{"formula": "KH2PO4 (for O-H, 298 K)", "source": "experimental", "bond length [Å]": 1.1}
{"formula": "EuH2 (for Eu-H)", "source": "experimental", "bond length [Å]": 2.5}
{"formula": "NaF (cation-anion spacing, half the cubic cell edge, for Na-F)", "source": "experimental", "bond length [Å]": 2.3}
{"formula": "CuFe2(SO4)4(H2O)6 (P21/c, ransomite, shortest Fe-O in octahedron, for Fe-O)", "source": "experimental", "bond length [Å]": 1.9}
{"formula": "NiCl2 (mean M-X distance, for Ni-Cl)", "source": "experimental", "bond length [Å]": 2.4}
{"formula": "PtI3 (mean, Pt(IV) site, for Pt-I)", "source": "experimental", "bond length [Å]": 2.7}
{"formula": "CsBrI2 (for I-I)", "source": "experimental", "bond length [Å]": 2.8}
{"formula": "CaGeN2 (I-42d, for Ge-N)", "source": "experimental", "bond length [Å]": 1.9}
{"formula": "PuSe (Fm-3m, NaCl type (B1), for Pu-Se)", "source": "experimental", "bond length [Å]": 2.9}
{"formula": "Tl5Ti8Nb18Cl53O12 (mean, apical (outer) Cl ligand, for Nb-Cl)", "source": "experimental", "bond length [Å]": 2.6}
{"formula": "MgO (for Mg-O)", "source": "experimental", "bond length [Å]": 2.1}
{"formula": "Ba3C60 (Pm-3n, powder, A15, for Ba-C)", "source": "experimental", "bond length [Å]": 3}
{"formula": "NbI4 (ZrCl4 type, shortest of the inequivalent bonds, for Nb-I)", "source": "experimental", "bond length [Å]": 2.7}
{"formula": "Cu3AsS4 (enargite, Cu(1) site, two longest bonds, for Cu-S)", "source": "experimental", "bond length [Å]": 2.4}
{"formula": "FeBr2 (P-3m1, CdI2 type, for Fe-Br)", "source": "experimental", "bond length [Å]": 2.6}
{"formula": "NaPb3 (for Pb-Pb)", "source": "experimental", "bond length [Å]": 3.4}
{"formula": "Ti2O3 (R-3c, corundum type, shorter of two Ti-O distances, for Ti-O, 868 K)", "source": "experimental", "bond length [Å]": 2}
{"formula": "LiMnF4 (long equatorial bond, Jahn-Teller elongated, for Mn-F)", "source": "experimental", "bond length [Å]": 2.1}
{"formula": "LiScSiO4 (Pnma, olivine type, T-O(2) bond of tetrahedron, for Si-O)", "source": "experimental", "bond length [Å]": 1.6}
{"formula": "YC2 (for C-C)", "source": "experimental", "bond length [Å]": 1.3}
{"formula": "W2CoB2 (W2CoB2 type (oI10), for B-B)", "source": "experimental", "bond length [Å]": 1.8}
{"formula": "Mg2SiO4 (Pnma, forsterite, Mg(2)-O(2) bond, for Mg-O, 298 K)", "source": "experimental", "bond length [Å]": 2}
{"formula": "SrMnO3 (P63/mmc, α, hexagonal four-layer, for Mn-O)", "source": "experimental", "bond length [Å]": 1.9}
{"formula": "Pd5Pu3 (Cmcm, orthorhombic, shortest distance, for Pd-Pd)", "source": "experimental", "bond length [Å]": 2.8}